[measured] UO2 (approximate): melting point = 2880 °C
[measured] Ag12S3Se3SnTe (incongruent): melting point = 540 °C
[measured] H3PO3: melting point = 74.4 °C
[measured] SiO2 (in air): melting point = 1700 °C
[measured] KNO3: melting point = 335.08 °C
[measured] Tl: melting point = 305.6 °C
[measured] Y (β): melting point = 1522 °C
[measured] Ti0.52Cr0.48 (bcc, congruent melting of solid solution): melting point = 1410 °C
[measured] Ar (fcc): melting point = -189 °C
[measured] ZnLa2Se4 (incongruent): melting point = 1427 °C
[measured] K4Nb6O17 (congruent): melting point = 1163 °C
[measured] Pb5B8O17 (incongruent): melting point = 548 °C